compound & method & band gap [eV] \\
\hline
Al0.35Ga0.15In0.5P (film, indirect, X-Γ PL peak energy, disordered alloy, on GaAs, photoluminescence, 12 K) & experiment & 2.33 \\
In0.66Ga0.34As (film, intrinsic gap, corrected for Burstein-Moss shift, relaxed layer on InP (001), spectral ellipsometry, 300 K) & experiment & 0.61 \\
K4(H2O)4GeTe4 (monoclinic) & experiment & 1.63 \\
CdS (300 K) & experiment & 2.55 \\
AlAs (indirect (X valley), Varshni Eg at 0 K, 0 K) & experiment & 2.24 \\
ZnSe (sphalerite) & experiment & 2.8 \\
SiC (P63mc, 4H, indirect, exciton gap) & experiment & 3.27 \\
InP (low temperature, about 0 K) & experiment & 1.42 \\
CdSe (bulk (large) crystals) & experiment & 1.73 \\
Cs4CuSb2Cl12 (<111>-oriented layered perovskite) & experiment & 1.0 \\
MoO3 (film) & experiment & 3.0 \\
Mg2Ge (indirect, 0 K) & experiment & 0.57 \\
Na0.5Bi0.5MoO4 (scheelite type) & experiment & 3.1 \\
MgTe (F-43m, film, zincblende, photoluminescence, 298 K) & experiment & 3.49 \\
RbI (film, direct, Γ8- to Γ6+ interband transition, UV optical absorption, 10 K) & experiment & 6.3 \\
Li2BaGeS4 (tetragonal) & experiment & 3.66 \\